Values from experiment

As measured, CdTe (film, at 1000 nm) is found to have a refractive index of 3.05.
As measured, TiO2 (I41/amd, at 589 nm, anatase, single listed index) is found to have a refractive index of 2.6.
As measured, CaAl2Si2O8 (at 589 nm, biaxial negative form, middle principal value) is found to have a refractive index of 1.5846.
As measured, NH4H2PO4 (I-42d, at 589 nm, H2_2 tetragonal, in the basal plane) is found to have a refractive index of 1.5246.
(ZrO2)0.905(Y2O3)0.095 (at 500 nm, yttria-stabilised zirconia, about 9.5 mol% yttria) was studied experimentally, and its refractive index equals 2.1585.
Zn2Pb4(SiO4)(Si2O7)(SO4) (P21, at 589 nm, queitite, greatest principal value) was studied experimentally, and its refractive index equals 1.903.
As measured, SiO2 (cristobalite, described as high-temperature tetragonal form) is found to have a refractive index of 1.49.
LiLaSiO4 (at 589 nm, middle principal value) was studied experimentally, and its refractive index equals 1.87.
InSb (at 206.6 nm) was studied experimentally, and its refractive index equals 0.861.
SiO2 (quartz, average over directions, visible) was studied experimentally, and its refractive index equals 1.55.
Bi2OPO4OH (at 589 nm, greatest principal value) was studied experimentally, and its refractive index equals 2.09.
Pb2Cu(AsO4)(CrO4)(OH) (P21/c, at 589 nm, fornacite, greatest principal value) was studied experimentally, and its refractive index equals 2.24.
As measured, AlN (visible light) is found to have a refractive index of 2.2.
As measured, Na2(UO2)2(PO4)2(H2O)8 (at 589 nm, sodium autunite, along c) is found to have a refractive index of 1.559.
As measured, CsBr (film, near-infrared) is found to have a refractive index of 1.667.
As measured, CuFe6(PO4)4(OH)8(H2O)4 (at 589 nm, chalcosiderite, single value) is found to have a refractive index of 1.84.
As measured, Pd (film, at 381 nm) is found to have a refractive index of 1.259.
As measured, Mg2(B6O7(OH)6)2(H2O)9 (P21/c, at 589 nm, admontite, greatest principal value) is found to have a refractive index of 1.504.
ZnSO4(H2O)7 (at 656 nm, orthorhombic, greatest principal value) was studied experimentally, and its refractive index equals 1.4812.
As measured, Ca2Al4Si12O32(H2O)8 (Pc, at 589 nm, yugawaralite, least principal value) is found to have a refractive index of 1.495.
HNa2PO4(H2O)8 (at 589 nm, greatest principal value) was studied experimentally, and its refractive index equals 1.458.
As measured, ZnSe (film, at 633 nm, thermally evaporated) is found to have a refractive index of 2.58.
ZnFe2(PO4)2(OH)2 (at 589 nm, least principal value) was studied experimentally, and its refractive index equals 1.755.
As measured, ZrSiO4 (I41/amd, at 589 nm, zircon, high-property (non-metamict) gem zircon, in the basal plane) is found to have a refractive index of 1.925.
As measured, Mg2CO3(OH)2(H2O)3 (at 589 nm, artinite, greatest principal value) is found to have a refractive index of 1.556.
As measured, CaAl4O7 (C2/c, at 589 nm, grossite, greatest principal value) is found to have a refractive index of 1.652.
As measured, Ti0.75(OH)1.5F1.5 (visible range) is found to have a refractive index of 1.9.
As measured, LiTaO3 (at 3.189e+06 nm, microwave, at 94 GHz, along c) is found to have a refractive index of 6.5.
ZnO (293 K) was studied experimentally, and its refractive index equals 1.91.
LiAlSi2O6 (at 589 nm, spodumene, greatest principal value) was studied experimentally, and its refractive index equals 1.678.
CaNi(CN)4(H2O)5 (at 646 nm, orthorhombic, greatest principal value) was studied experimentally, and its refractive index equals 1.632.
Ca(IO3)2(H2O)6 (at 1060 nm, along a, 298 K) was studied experimentally, and its refractive index equals 1.582.